## Dy (P63/mmc, α-cph, incommensurate)
Experimental results
Néel temperature: 179 K

## LuFeO3 (P63cm, hexagonal)
Experimental results
Néel temperature: 132 K

## K2ReCl6 (heat capacity maximum)
Experimental results
Néel temperature: 12 K

## NpSn3 (Pm-3m, AuCu3 type)
Experimental results
Néel temperature: 9.5 K

## Ce (hexagonal)
Experimental results
Néel temperature: 12 K

## HoMn0.7Cr0.3O3 (Pnma, orthorhombic GdFeO3 type, upper of two Néel temperatures (Mn/Cr and Ho moments order separately))
Experimental results
Néel temperature: 102 K

## NiWO4 (P2/c)
Experimental results
Néel temperature: 67 K

## PbNb0.5Fe0.5O3 (ceramic, approximate)
Experimental results
Néel temperature: 160 K

## CuCl0.33Br0.67LaNb2O7
Experimental results
Néel temperature: 25 K

## NdBa2Cu3O6.1 (ordering of planar Cu(2) sites)
Experimental results
Néel temperature: 430 K

## TbCu4Ag (F-43m, polycrystal, AuBe5 type)
Experimental results
Néel temperature: 16 K

## TbRhIn5
Experimental results
Néel temperature: 47 K

## Fe0.58Mn0.42TiO3 (approximate; reentrant spin glass below 27 K)
Experimental results
Néel temperature: 30 K

## NdMnO3 (upper transition N1)
Experimental results
Néel temperature: 85 K

## Mn0.5Fe0.5Ge (P213, B20, helimagnetic ordering temperature)
Experimental results
Néel temperature: 185 K

## UPt3 (small-moment order)
Experimental results
Néel temperature: 5 K

## Na2Co3(OH)2(VO4)2 (C2/m)
Experimental results
Néel temperature: 4.4 K

## CsNiF3 (P63/mmc, hexagonal)
Experimental results
Néel temperature: 2.6 K

## MnS (fcc magnetic-ion lattice)
Experimental results
Néel temperature: 160 K

## Mn2Bi2Te5 (P-3m1)
Experimental results
Néel temperature: 24 K

## FeCl2 (R-3m, CdCl2 type)
Experimental results
Néel temperature: 24 K

## ErBa2Cu3O7 (oxygen content 7-δ, δ not stated; Er moments order)
Experimental results
Néel temperature: 0.5 K

## CsMnF3
Experimental results
Néel temperature: 53 K

## Tm (antiferromagnetic (helical or modulated) to paramagnetic transition)
Experimental results
Néel temperature: 60 K